## Li3MoO4 (cubic cell, a = b = c)
Experimental results
unit cell: a = 4.14 Å

## ErFe4B (P6/mmm, CeCo4B type, 298 K)
Experimental results
unit cell: a = 5.05 Å

## Yb3O(OH)5Cl2 (Y3O(OH)5Cl2 type)
Experimental results
unit cell: a = 13.09 Å

## Au0.75Cd0.05Zn0.20 (powder, α1, faulted L1_2-type)
Experimental results
unit cell: a = 4.02 Å, c = 4.09 Å

## Mn3Cr2Ge3O12 (Ia-3d, garnet)
Experimental results
unit cell: a = 12.05 Å

## Mn45Co40Si15 (X)
Experimental results
unit cell: a = 12.47 Å, b = 15.5 Å, c = 4.76 Å

## CoNb2O6 (niobite (columbite) type)
Experimental results
unit cell: a = 14.12 Å, b = 5.7 Å, c = 5.04 Å

## MoIr3 (P63/mmc, MgCd3 type)
Experimental results
unit cell: a = 5.49 Å, c = 4.38 Å